Reported measurements

| formula | density [g/cm³], lab-measured |
|---|---|
| Pb5Fe2(VO4)2O4 (P21/m, heyite, measured specific gravity) | 6.3 |
| Mo(PO3)6 (273 K) | 3.3 |